Laboratory data

[measured] Mg0.83Fe0.17O (polycrystal, magnesiowüstite, adiabatic): bulk modulus = 165.5 GPa
[measured] RuO2 (isothermal, K' assumed 4): bulk modulus = 270 GPa